Values from experiment

| composition | linear thermal expansion coefficient [10⁻⁶/K], lab-measured |
|---|---|
| Cu (648 to 773 K) | 19.6 |
| Al2O3 (R-3c, ceramic, α, 99.9% pure, 3.96 g/cm3, grain size 1-6 um, 298 to 1273 K) | 8.3 |
| BeO (average over axes, (2a+c)/3, 301 to 1145 K) | 8.87 |
| UAl3 (273 to 573 K) | 16.809 |
| LiAlO2 (γ, along a, 1073 K) | 7.1 |
| Al2O3 (in the basal plane, 273 to 900 K) | 7.35 |
| Fe(PO3)3 (amorphous, glass, below glass transition, heated at 5 K/min) | 6.7 |
| Na (recommended values, 200 K) | 65 |
| AlN (ceramic, approximate) | 4.4 |
| Y2BaCuO5 (along c, 293 to 679 K) | 12.2 |
| Mo (293 to 1866 K) | 6.65 |
| TaB2 | 5.5 |
| Mn3Cu0.53Ge0.47N (polycrystal, antiperovskite, maximum magnitude, at magnetic transition, 200 to 233 K) | -93 |
| Cd (hexagonal) | 29.7 |
| MgO (293 to 2473 K) | 18.6 |
| MnCr2O4 (298 to 1273 K) | 9.34 |